Experimental results

| formula | unit cell, lab-measured |
|---|---|
| YbBa2Cu3O7 (orthorhombic) | b = 3.87 Å |
| Ni10P3Sn5 (powder, T3, triclinic Ni10P3Sn5 type) | a = 6.469 Å |
| SrFe12O19 (P63/mmc, magnetoplumbite) | c = 23.08 Å |
| Mn (gamma, face-centred tetragonal cell, c/a = 0.934) | a = 3.767 Å |
| Na2Ca2Ta3O10 (I4/mmm, Ruddlesden-Popper n = 3) | a = 3.887 Å, c = 28.655 Å |
| Bi (R-3m, A7, hexagonal axes) | a = 4.535 Å, c = 11.814 Å |
| Lu5Pd4Ge8 (Tm5Pd4Ge8 type, preliminary unit-cell indexing) | a = 5.73 Å, b = 13.7 Å, c = 8.34 Å |
| NiCl2(H2O)2 (monoclinic, 298 K) | a = 6.909 Å, b = 6.886 Å, c = 8.83 Å |
| ZnO (P63mc, film, wurtzite, sol-gel, annealed at 500 C) | a = 3.243 Å, c = 5.197 Å |
| TbRhO3 (orthorhombic) | a = 5.254 Å, b = 5.749 Å, c = 7.623 Å |
| PbO2 (P42/mnm, rutile) | a = 4.946 Å, c = 3.379 Å |
| CoSeO3(H2O)2 (cobaltomenite) | a = 7.58 Å, b = 8.73 Å |